Reported measurements

## PbCl2 (0.5-3 MHz, 273 K)
Measured results
static permittivity: 33.5

## Mg2SiO4 (forsterite, at 1 MHz)
Measured results
static permittivity: 6.3

## BaTiO3 (tetragonal, free (constant stress), multidomain, [111] poled under high uniaxial stress, along [111])
Measured results
static permittivity: 1983

## SmAlO3 (ceramic, perovskite, at microwave frequency)
Measured results
static permittivity: 20

## Nb2O5 (amorphous, film, anodic oxide on Nb)
Measured results
static permittivity: 42

## Bi1.54Nb0.46O3.46 (ceramic, microwave frequency, sintered at 900 C)
Measured results
static permittivity: 85

## C (Fd-3m, diamond, natural, at 0-3 kHz, 300 K)
Measured results
static permittivity: 5.58

## Al2SiO5 (Pnma, sillimanite)
Measured results
static permittivity: 9.3

## Sr0.4Ca0.6TiO3 (ceramic, at 1.3 GHz)
Measured results
static permittivity: 218

## LiNbO3 (at 126-132 GHz, in the basal plane)
Measured results
static permittivity: 51.8

## LiIO3 (point group 6, constant strain, along c)
Measured results
static permittivity: 6

## SnO2 (at 10 kHz to 10 GHz, along c, 298 K)
Measured results
static permittivity: 9